Task: give the experimental result for Na2Sr2Al2(PO4)F9 (bøggildite, monoclinic).
Answer: monoclinic angle β 107.35 °

Task: give the experimental result for Pb14Ag5Sb21S48 (fizélyite).
Answer: monoclinic angle β 90.4 °

Task: give the experimental result for Ca2Zn(AsO4)2(H2O)2 (zincroselite).
Answer: monoclinic angle β 107.72 °

Task: give the experimental result for LaP5O14 (type I).
Answer: monoclinic angle β 90.38 °